[measured] La (hexagonal, atomisation enthalpy at 298 K, 298 K): cohesive energy = 416.7 kJ/mol
[measured] Rb (standard enthalpy of sublimation (atomization)): cohesive energy = 80.9 kJ/mol
[measured] Ga (standard enthalpy of atomisation at 298 K, 298 K): cohesive energy = 277 kJ/mol
[measured] Mo (enthalpy of atomization at 298 K, from standard state, 298 K): cohesive energy = 658.1 kJ/mol
[measured] Lu (sublimation enthalpy at 25 C, 298 K): cohesive energy = 428.05 kJ/mol
[measured] Rb (Im-3m, bcc, sublimation enthalpy): cohesive energy = 86 kJ/mol
[measured] Nb (sublimation enthalpy): cohesive energy = 753 kJ/mol
[measured] Np (enthalpy of atomisation at 298 K, not 0 K, 298 K): cohesive energy = 464.8 kJ/mol